Experimental results

Experiments find that Au (annealed) has a Young's modulus of 80 GPa. Experiments find that Al (film, 150 nm thick, DC sputtered) has a Young's modulus of 70 GPa. Experiments find that Al2O3 (ceramic) has a Young's modulus of 364 GPa. Experiment gives Al2O3 (whisker, along its axis) a Young's modulus of 427 GPa. Experiment gives Al2O3 (ceramic, 99.7% purity) a Young's modulus of 380 GPa. Experiment gives HfO2 (film, ion-beam sputtered, 150 nm on fused silica, nanoindentation) a Young's modulus of 116 GPa. Experiments find that Si5.8Al0.2O0.2N7.8 (ceramic, β-sialon, sintered with Y2O3 additive, about 98% dense, 298 K) has a Young's modulus of 314 GPa. Experiments find that Si (film, undoped polysilicon, polished, 298 K) has a Young's modulus of 167 GPa. Experiment gives SiC (polycrystal, CVD, lower value, 298 K) a Young's modulus of 415 GPa. Experiment gives Fe (99.8% pure) a Young's modulus of 219 GPa. Experiments find that NbB2 (ceramic, 97.7% dense, spark plasma sintered) has a Young's modulus of 539 GPa. Experiment gives B4C (whisker, along its axis) a Young's modulus of 482 GPa. Experiments find that Mo (polycrystal, >99% pure, annealed, 298 K) has a Young's modulus of 324 GPa. Experiment gives Ag (isotropic) a Young's modulus of 75 GPa. Experiment gives Zr (polycrystal, reactor grade, low Hf) a Young's modulus of 96.5 GPa. Experiments find that BaSnO3 (ceramic, 95% dense, 298 K) has a Young's modulus of 244 GPa.